- Be2SiO4 (at 589 nm, phenacite, single listed value): refractive index (experimental) 1.65